Experiments find that KCl (273 K) has a thermal conductivity of 6.95 W/(m K).
Experiment gives C (graphite, pyrolytic graphite, approximate, in the basal plane, 298 K) a thermal conductivity of 2000 W/(m K).
Experiments find that NaCl (at 0 or 20 °C) has a thermal conductivity of 7.1 W/(m K).
Experiment gives SiO2 (amorphous, vitreous, 600 K) a thermal conductivity of 1.74 W/(m K).
Experiment gives Cu0.804Zn0.196 (20 wt% Zn, 293 K) a thermal conductivity of 142 W/(m K).
Experiment gives Cu (173 K) a thermal conductivity of 420 W/(m K).
Experiment gives BeO (P63mc, ceramic, wurtzite, 373 K) a thermal conductivity of 222 W/(m K).
Experiment gives TiB2 (hexagonal) a thermal conductivity of 65 W/(m K).
Experiment gives Al (99.99% purity, 293 K) a thermal conductivity of 238 W/(m K).
Experiment gives C (graphite, HOPG, in the basal plane, 298 K) a thermal conductivity of 2000 W/(m K).
Experiment gives Sn (tetragonal) a thermal conductivity of 69 W/(m K).
Experiments find that Au (electrodeposited, 298 K) has a thermal conductivity of 296 W/(m K).
Experiment gives KAl2(AlSi3O10)(OH)2 (muscovite, along c) a thermal conductivity of 0.6694 W/(m K).
Experiment gives SiO2 (amorphous, fused silica, 1273 K) a thermal conductivity of 2.51 W/(m K).
Experiment gives ZrC (ceramic, pressed and sintered, 1673 K) a thermal conductivity of 35 W/(m K).
Experiment gives Al (polycrystal, 99.992% pure, H111 sheet, 373 K) a thermal conductivity of 239 W/(m K).
Experiment gives Zr (573 K) a thermal conductivity of 19 W/(m K).
Experiment gives V (400 K) a thermal conductivity of 33.3 W/(m K).
Experiment gives Cu (polycrystal, commercial tough-pitch copper, 99.90% Cu minimum) a thermal conductivity of 391 W/(m K).
Experiment gives Al2O3 (2073 K) a thermal conductivity of 7.24 W/(m K).
Experiment gives Be (300 K) a thermal conductivity of 200.1 W/(m K).
Experiment gives CaO (8.75% porosity, 1273 K) a thermal conductivity of 7.1 W/(m K).
Experiments find that Al2O3 (ceramic, 99.5% Al2O3 ceramic, 298 K) has a thermal conductivity of 31 W/(m K).
Experiments find that SiO2 (amorphous, fused silica, 673 K) has a thermal conductivity of 1.8 W/(m K).